Experimental results

Pr6O11 (3d5/2, relative to vacuum level, for Pr) by measurement -> core-level binding energy 941.6 eV
(Al0.20Ga0.80)2O3 (film, 2p3/2, for Ga) by measurement -> core-level binding energy 1118.5 eV
U (4s1/2, relative to Fermi level, for U) by measurement -> core-level binding energy 1442 eV
Bi (4f7/2, for Bi) by measurement -> core-level binding energy 157.1 eV
LaMnO3.15 (powder, perovskite, 1s, lowest-energy component, C 1s at 284.8 eV, for O, 298 K) by measurement -> core-level binding energy 529.3 eV
GeO2 (amorphous, Ge 3d, for Ge) by measurement -> core-level binding energy 32.7 eV
Eu (5p, doublet not resolved, for Eu) by measurement -> core-level binding energy 22 eV
Dy (4s, exchange-split, for Dy) by measurement -> core-level binding energy 414.2 eV
Cu (2p3/2, energy-scale calibration reference, for Cu) by measurement -> core-level binding energy 932.7 eV
SnS (3d5/2, for Sn) by measurement -> core-level binding energy 485.5 eV
KBrO3 (3d5/2, for Br) by measurement -> core-level binding energy 74.8 eV
Pt (4s1/2, for Pt) by measurement -> core-level binding energy 724 eV